Measured properties

Experiment gives Ga (enthalpy of atomization at 298 K, 298 K) a cohesive energy of 277 kJ/mol. Experiment gives Tl (P63/mmc, A3 (hcp), enthalpy of sublimation at 298 K, 298 K) a cohesive energy of 181 kJ/mol. Experiments find that Na (energy of vaporisation to atoms, 0 K) has a cohesive energy of 109 kJ/mol. Experiment gives La (enthalpy of atomisation, 298 K) a cohesive energy of 435 kJ/mol. Experiment gives Ni (atomisation enthalpy at 298 K, from standard state, 298 K) a cohesive energy of 430.1 kJ/mol. Experiments find that SiC has a cohesive energy of 1180 kJ/mol. Experiments find that I2 (298 K) has a cohesive energy of 213.68 kJ/mol. Experiment gives Ag (standard enthalpy of atomisation) a cohesive energy of 286 kJ/mol. Experiments find that Si (Fd-3m, A4) has a cohesive energy of 446 kJ/mol. Experiment gives Cu (enthalpy of sublimation) a cohesive energy of 337.7 kJ/mol. Experiment gives Pr (enthalpy of atomization) a cohesive energy of 357 kJ/mol. Experiment gives Ir (sublimation enthalpy to atoms) a cohesive energy of 669 kJ/mol.